Reported measurements

## CaSO4(H2O)2 (gypsum, along second principal axis of thermal ellipsoid, 285 to 298 K)
Experimental results
linear thermal expansion coefficient: 1.6 10⁻⁶/K

## NH4H2PO4 (tetragonal, in the basal plane, 223 to 323 K)
Experimental results
linear thermal expansion coefficient: 32 10⁻⁶/K

## Na (300 K)
Experimental results
linear thermal expansion coefficient: 69.6 10⁻⁶/K

## Er2(MoO4)3 (orthorhombic, along b, 298 to 1073 K)
Experimental results
linear thermal expansion coefficient: -3.34 10⁻⁶/K

## CdS (along c, 300 K)
Experimental results
linear thermal expansion coefficient: 4.1 10⁻⁶/K

## Cu0.676Zn0.324 (well-annealed, provisional values, 700 K)
Experimental results
linear thermal expansion coefficient: 21.7 10⁻⁶/K

## Th (α (fcc), 303 to 373 K)
Experimental results
linear thermal expansion coefficient: 11.5 10⁻⁶/K

## Ni (purity above 98%)
Experimental results
linear thermal expansion coefficient: 12.9 10⁻⁶/K

## Ag0.81In0.14Cd0.05 (15 mass% In, 5 mass% Cd, 298 K)
Experimental results
linear thermal expansion coefficient: 22.5 10⁻⁶/K

## Al2O3 (R-3c, α (corundum), in the basal plane, 273 to 800 K)
Experimental results
linear thermal expansion coefficient: 7.15 10⁻⁶/K

## C (Fd-3m, diamond, 323 K)
Experimental results
linear thermal expansion coefficient: 1.29 10⁻⁶/K

## Fe (linear coefficient at 0 C, 273 K)
Experimental results
linear thermal expansion coefficient: 10.9 10⁻⁶/K

## AgGaSe2 (I-42d, powder, chalcopyrite, along c, 751 K)
Experimental results
linear thermal expansion coefficient: -16.94 10⁻⁶/K

## UO2 (Fm-3m, fluorite, 293 to 1273 K)
Experimental results
linear thermal expansion coefficient: 10 10⁻⁶/K

## Zn (hexagonal, along a)
Experimental results
linear thermal expansion coefficient: 15 10⁻⁶/K

## U (α, orthorhombic, along a, 298 to 898 K)
Experimental results
linear thermal expansion coefficient: 35.8 10⁻⁶/K

## MgAl2O4 (Fd-3m, ceramic, spinel, sintered at 1500 C, about 94% dense, 328 to 678 K)
Experimental results
linear thermal expansion coefficient: 7.18 10⁻⁶/K

## CuIn5S8 (spinel)
Experimental results
linear thermal expansion coefficient: 11.1 10⁻⁶/K

## W (298 K)
Experimental results
linear thermal expansion coefficient: 4.45 10⁻⁶/K

## Fe (chemically pure, 273 to 373 K)
Experimental results
linear thermal expansion coefficient: 12.5 10⁻⁶/K

## Nd (α, along a, 298 K)
Experimental results
linear thermal expansion coefficient: 7.6 10⁻⁶/K

## Ba8Ga16Ge30 (type-I clathrate, 300 to 973 K)
Experimental results
linear thermal expansion coefficient: 14.2 10⁻⁶/K

## NH4H2AsO4 (KH2PO4 type, along c, 293 K)
Experimental results
linear thermal expansion coefficient: 2 10⁻⁶/K

## CaMg0.93Fe0.07SiO4 (monticellite, Pbnm setting, along a, 298 to 1068 K)
Experimental results
linear thermal expansion coefficient: 10.1 10⁻⁶/K

## USi3 (293 to 873 K)
Experimental results
linear thermal expansion coefficient: 14.9 10⁻⁶/K

## SiO2 (α-quartz)
Experimental results
linear thermal expansion coefficient: 12 10⁻⁶/K

## TiC (298 to 2273 K)
Experimental results
linear thermal expansion coefficient: 9 10⁻⁶/K

## CaF2 (Fm-3m, fluorite, 273 K)
Experimental results
linear thermal expansion coefficient: 17.96 10⁻⁶/K

## Au (673 K)
Experimental results
linear thermal expansion coefficient: 15.84 10⁻⁶/K

## PuO2 (1200 K)
Experimental results
linear thermal expansion coefficient: 11.61 10⁻⁶/K

## Si (1000 K)
Experimental results
linear thermal expansion coefficient: 4.3 10⁻⁶/K

## CaZrTi2O7 (ceramic, zirconolite, 98% dense, 298 to 1000 K)
Experimental results
linear thermal expansion coefficient: 9.04 10⁻⁶/K